Values from experiment

[experimental] PrGaO3 (GdFeO3 type, along a): linear thermal expansion coefficient = 8.4 10⁻⁶/K
[experimental] Ni (polycrystal, 99.5% commercial purity, 293 to 1366 K): linear thermal expansion coefficient = 17 10⁻⁶/K
[experimental] Cr (body centered cubic, 298 to 1273 K): linear thermal expansion coefficient = 11 10⁻⁶/K
[experimental] UO2 (300 to 673 K): linear thermal expansion coefficient = 9 10⁻⁶/K